SrGa2S4 (orthorhombic) was studied experimentally, and its unit cell equals a = 20.84 Å, b = 20.49 Å, c = 12.21 Å.
Bi12(Bi0.75V0.05)O20 (I23, powder, sillenite) was studied experimentally, and its unit cell equals a = 10.265 Å.
As measured, Fe7S8 (pyrrhotite, monoclinic, larger face-centred pseudohexagonal cell, 8 Fe7S8 per cell) is found to have a unit cell of a = 11.9 Å, b = 6.865 Å, c = 22.72 Å.
ThIr3B2 (P6/mmm, CeCo3B2 type) was studied experimentally, and its unit cell equals a = 5.449 Å, c = 3.23 Å.
K3NbO4 (γ, cubic) was studied experimentally, and its unit cell equals a = 8.605 Å.
As measured, HBr (disordered face-centred orthorhombic, Bbcm, deuterated (DBr), 107 K) is found to have a unit cell of a = 5.559 Å, b = 5.649 Å, c = 6.12 Å.
Hg(CNO)2 (fulminate, orthorhombic, 298 K) was studied experimentally, and its unit cell equals c = 10.43 Å.
La1.85Sr0.15CuO4 (I4/mmm, ceramic, K2NiF4 type, oxygen deficient, annealed in inert gas, nominal composition) was studied experimentally, and its unit cell equals a = 3.79 Å, c = 13.314 Å.
As measured, UBe13 is found to have a unit cell of a = 10.254 Å.
Ti5S8 (hR6.4) was studied experimentally, and its unit cell equals a = 3.418 Å, c = 34.36 Å.
As measured, Na2Mg3Al2Si8O22(OH)2 (glaucophane) is found to have a unit cell of a = 9.531 Å, b = 17.759 Å, c = 5.303 Å.
(NH4)2LiBi(NO2)6 (J2_1 or related structure) was studied experimentally, and its unit cell equals a = 10.63 Å.
As measured, Mn0.17Nb6F1.66O14.34 (LiNb6O15F type) is found to have a unit cell of a = 16.677 Å, b = 3.962 Å, c = 8.902 Å.
Pb14As3.20Sb2.80S23 (jordanite, monoclinic) was studied experimentally, and its unit cell equals a = 8.955 Å, b = 31.923 Å, c = 8.494 Å.
As measured, Ni10P3Sn5 (T3, Ni10P3Sn5 type, triclinic) is found to have a unit cell of a = 6.459 Å.
As measured, Bi2Sr2CaCu2O8 (orthorhombic, unspecified oxygen excess) is found to have a unit cell of a = 5.407 Å.
As measured, PuRe2 (P63/mmc, MgZn2 type, in multiphase Pu-Re-C alloy annealed at 1000 C) is found to have a unit cell of a = 5.396 Å, c = 8.723 Å.
As measured, Li3AlF6 (α, cryolite-related orthorhombic) is found to have a unit cell of a = 9.51 Å, b = 8.23 Å, c = 4.876 Å.
As measured, NH4NO3 (III (orthorhombic), phase stable 32 to 84 C) is found to have a unit cell of a = 7.14 Å, b = 7.65 Å, c = 5.83 Å.
LiFe5O8 (P4332, ordered spinel) was studied experimentally, and its unit cell equals a = 8.33 Å.
YBa2Cu4O8 (powder, 124 phase) was studied experimentally, and its unit cell equals a = 3.841 Å, b = 3.872 Å, c = 27.227 Å.
As measured, NaCl (Fm-3m, rock-salt, extrapolated to 0 K, 0 K) is found to have a unit cell of a = 5.58 Å.
HoNi2B2C (I4/mmm, 298 K) was studied experimentally, and its unit cell equals a = 3.515 Å.
As measured, NpSb (Fm-3m, rocksalt, arc-melted) is found to have a unit cell of a = 6.248 Å.
As measured, FeAsO4(H2O)2 (scorodite) is found to have a unit cell of b = 8.96 Å.
CuGaSSe (I-42d, chalcopyrite) was studied experimentally, and its unit cell equals a = 5.478 Å, c = 10.718 Å.
As measured, CeH1.41Te (powder, tetragonal, preliminary cell) is found to have a unit cell of a = 4.45 Å, c = 9.1 Å.
PbO2 (P42/mnm, plattnerite (tetragonal, C4)) was studied experimentally, and its unit cell equals a = 4.956 Å, c = 3.388 Å.
TlYbS2 (monoclinic, unique axis c) was studied experimentally, and its unit cell equals a = 6.92 Å, b = 15.94 Å, c = 4.01 Å.
TiO2 (P42/mnm, rutile, 298 K) was studied experimentally, and its unit cell equals a = 4.594 Å, c = 2.958 Å.
As measured, Cs2NH4GaF6 (Fm-3m, cubic Fm-3m) is found to have a unit cell of a = 9.167 Å.
Ce3Zn22 (I41/amd, Pu3Zn22 type) was studied experimentally, and its unit cell equals a = 8.93 Å, c = 21.36 Å.